{"formula": "C (amorphous, film, a-C, dc magnetron sputtered at 500 W)", "source": "measured", "optical gap [eV]": 0.4}